Reported measurements

Ge (heat capacity taken from Debye model, 298 K) | experimental | Grüneisen parameter 0.77
Ni (derived from expansion, compressibility and heat capacity) | experimental | Grüneisen parameter 1.88